As measured, Sc2O3 (cubic, 293 K) is found to have a Young's modulus of 220 GPa.
Cu (bulk value) was studied experimentally, and its Young's modulus equals 125 GPa.
AlN (ceramic, sintered substrate with a few % sintering aid) was studied experimentally, and its Young's modulus equals 280 GPa.
As measured, AsSe (amorphous) is found to have a Young's modulus of 12.96 GPa.
ZrC (ceramic, 98% dense, spark plasma sintered, some residual carbon) was studied experimentally, and its Young's modulus equals 464 GPa.
As measured, Ni75Si8B17 (amorphous) is found to have a Young's modulus of 105 GPa.
B4C (whisker, along fibre axis) was studied experimentally, and its Young's modulus equals 411.88 GPa.
As measured, Cs (298 K) is found to have a Young's modulus of 1.75 GPa.
Si3N4 (ceramic, β, hot-pressed with 10 wt% Y2O3 and Al2O3 sintering aids, 98.7% dense) was studied experimentally, and its Young's modulus equals 300 GPa.
Nb was studied experimentally, and its Young's modulus equals 113 GPa.
Ti (commercially pure, unalloyed grades, 700 K) was studied experimentally, and its Young's modulus equals 77.2 GPa.
As measured, V5Si3 (I4/mcm, D8m) is found to have a Young's modulus of 257 GPa.